- SiO2 (amorphous, film, thermal oxide, density 2140 kg/m3, 298 K): thermal conductivity (measured) 1.34 W/(m K)
- Nb2Be17 (hexagonal, 1033 K): thermal conductivity (measured) 32.5 W/(m K)
- Cu1.6Bi4.8S8 (lattice part, n-type, 296 K): thermal conductivity (measured) 0.71 W/(m K)
- Al2O3 (ceramic, dense, fine-grained, typical value, 773 K): thermal conductivity (measured) 11 W/(m K)
- LiLuF4 (I41/a, scheelite, 300 K): thermal conductivity (measured) 6 W/(m K)
- Si0.8H0.2 (amorphous, film, hydrogenated, sputtered, 0.2-1.5 um thick, 300 K): thermal conductivity (measured) 1.3 W/(m K)
- Si3N4 (ceramic, β, textured tape-cast, y direction of sheet, 5 mass% Y2O3 additive, annealed 2123 K, along y): thermal conductivity (measured) 75 W/(m K)
- Tb (273 K): thermal conductivity (measured) 13 W/(m K)
- Ba8Ga16Si30 (298 K): thermal conductivity (measured) 1.55 W/(m K)
- Ni (technical purity, 99.4%, 873 K): thermal conductivity (measured) 57.7 W/(m K)
- AgCl (295 K): thermal conductivity (measured) 1.09 W/(m K)
- Al (293 K): thermal conductivity (measured) 216 W/(m K)
- Na (pure, 173.15 K): thermal conductivity (measured) 154.68 W/(m K)
- Sn (white, 293 K): thermal conductivity (measured) 66.9 W/(m K)
- SiC (ceramic, hot-pressed with about 2% alumina, 298 K): thermal conductivity (measured) 80 W/(m K)
- Mo (highest-purity specimen, 300 K): thermal conductivity (measured) 138 W/(m K)
- YAlO3 (Tm-doped laser crystal): thermal conductivity (measured) 11 W/(m K)
- Ta2N (bulk material, 300 K): thermal conductivity (measured) 10 W/(m K)
- MgO (1873 K): thermal conductivity (measured) 6.87 W/(m K)
- KAlSi3O8 (polycrystal, sanidine, mineral aggregate, average over orientations, 298 K): thermal conductivity (measured) 1.65 W/(m K)
- Ta (600 K): thermal conductivity (measured) 58.6 W/(m K)
- ZrO2 (ceramic, 298 K): thermal conductivity (measured) 2.1 W/(m K)
- MgSO4(H2O)7 (epsomite, crystal orientation unknown, 273 K): thermal conductivity (measured) 2.43 W/(m K)
- Al2O3 (ceramic, 773 K): thermal conductivity (measured) 12 W/(m K)
- Cr2N (approximate value, 294 K): thermal conductivity (measured) 22 W/(m K)
- Er (in the basal plane, 150 K): thermal conductivity (measured) 12 W/(m K)
- SiO2 (amorphous, film, evaporated, low density 1970 kg/m3, 298 K): thermal conductivity (measured) 0.93 W/(m K)
- Ir (373 K): thermal conductivity (measured) 143 W/(m K)
- ZrO2 (ceramic, tetragonal, 298 K): thermal conductivity (measured) 2.7 W/(m K)
- Al2O3 (ceramic, sintered, not fully dense, 1072 K): thermal conductivity (measured) 7.1 W/(m K)
- Pd0.6Ag0.4 (273 K): thermal conductivity (measured) 31 W/(m K)
- W (1523 K): thermal conductivity (measured) 117.2 W/(m K)